{"formula": "Al2SiO5 (at 589 nm, kyanite, natural mineral, middle principal value)", "source": "experimental", "refractive index": 1.7}
{"formula": "BaMgF4 (at 1060 nm, along a)", "source": "experimental", "refractive index": 1.5}
{"formula": "CuUO4(H2O)2 (at 589 nm, vandenbrandeite, middle principal value)", "source": "experimental", "refractive index": 1.8}
{"formula": "Zn2SiO4 (at 589 nm, willemite, anisotropic crystal)", "source": "experimental", "refractive index": 1.7}
{"formula": "CsIn(SO4)2(H2O)12 (at 718 nm, alum, relative to air, 290 to 295 K)", "source": "experimental", "refractive index": 1.5}
{"formula": "PbTiO3 (film, at 532 nm)", "source": "experimental", "refractive index": 2.3}
{"formula": "CaMn(CO3)2 (R-3, at 589 nm, kutnohorite, in the basal plane)", "source": "experimental", "refractive index": 1.7}
{"formula": "Ta2O5 (film, antireflection coating)", "source": "experimental", "refractive index": 2.2}